Values from experiment

Ge ((111) face, load 50 gf, 298 K) | lab-measured | Vickers hardness 9.2 GPa
Al23O27N5 (Fd-3m, ceramic, γ-AlON, spinel) | lab-measured | Vickers hardness 13.8 GPa
Cr2AlC (polycrystal) | lab-measured | Vickers hardness 3.4 GPa
ThO2 | lab-measured | Vickers hardness 9.31 GPa